Measured properties

formula, source, birefringence
"FeCO3 (at 589 nm, siderite)", experimental, 0.242
"Al2O3 (at 589 nm, corundum (sapphire), pale red gem)", experimental, 0.008
"Be3Al2Si6O18 (beryl, heliodor, yellow gem variety)", experimental, 0.005
"Pb2CO3Cl2 (at 589 nm, phosgenite)", experimental, 0.026
"ZnS (P63mc, wurtzite)", experimental, 0.02
"NaCa2Si3O8(OH) (at 589 nm, pectolite)", experimental, 0.036
"ZrSiO4 (I41/amd, at 589 nm, zircon, mean value, natural mineral)", experimental, 0.062
GaSe (at 10600 nm), experimental, 0.376